Values from experiment

Researchers measured NaI (from measured single-crystal elastic constants, 240 K) and found that its bulk modulus is 16.6 GPa. Researchers measured Ca10(PO4)6(OH)2 (hydroxyapatite, adiabatic, 298 K) and found that its bulk modulus is 80.4 GPa. Researchers measured N2O (Pa-3, low-temperature limit) and found that its bulk modulus is 6.7 GPa. Researchers measured Tl and found that its bulk modulus is 36.6 GPa.